By experiment, one obtains for Bi a work function of 4.23 eV.
By experiment, one obtains for Mo ((100) face, bcc, clean surface, relative to the tip's average work function) a work function of 4.45 eV.
Measurements on W ((110) face, clean surface) yield a work function of 5.25 eV.
Measurements on ThB6 yield a work function of 2.92 eV.
Measurements on TiN yield a work function of 3.75 eV.
By experiment, one obtains for UB2 (extrapolated to 0 K from linear high-temperature dependence) a work function of 3.3 eV.
By experiment, one obtains for CuO (photoelectric threshold of semiconductor, surface possibly not fully clean) a work function of 5.34 eV.
By experiment, one obtains for W (A2) a work function of 4.51 eV.
By experiment, one obtains for Ni ((100) face, clean surface) a work function of 4.75 eV.
By experiment, one obtains for Ca (polycrystal) a work function of 2.8 eV.
By experiment, one obtains for Fe ((110) face, stepped surface) a work function of 4.5 eV.
By experiment, one obtains for Au (film, polycrystalline film evaporated in UHV) a work function of 5.1 eV.
Measurements on BaO (film, oxide coating) yield a work function of 0.99 eV.
By experiment, one obtains for W a work function of 4.4 eV.
By experiment, one obtains for Rh a work function of 4.98 eV.
Measurements on Zr yield a work function of 4.1 eV.
Measurements on Rh (thermionic) yield a work function of 4.98 eV.
Measurements on Ni (Fm-3m, (100) face, fcc) yield a work function of 4.89 eV.
By experiment, one obtains for K (Im-3m, film, (111) face, bcc, deposited on W(111), face not verified) a work function of 2.08 eV.
Measurements on Y2O3 (thermionic) yield a work function of 2 eV.
By experiment, one obtains for Dy2O3 (apparent, from Richardson plot) a work function of 2.28 eV.
Measurements on C (mean of literature values, surface cleanliness less certain) yield a work function of 4.36 eV.
Measurements on W ((113) face) yield a work function of 4.71 eV.
Measurements on In (polycrystal, 403 K) yield a work function of 4.09 eV.
Measurements on Si ((100) face, n-type) yield a work function of 4.85 eV.
By experiment, one obtains for Ru (hcp) a work function of 4.7 eV.
Measurements on Pt ((111) face) yield a work function of 5.79 eV.
By experiment, one obtains for Re (zero-temperature intercept of linear fit in T) a work function of 4.93 eV.
By experiment, one obtains for Ag ((100) face) a work function of 4.6 eV.
Measurements on Al ((111) face) yield a work function of 4.48 eV.
By experiment, one obtains for LaB6 (polycrystal, effective, extrapolated to 0 K from 1500-1675 K) a work function of 2.66 eV.
Measurements on RuO2 yield a work function of 5.8 eV.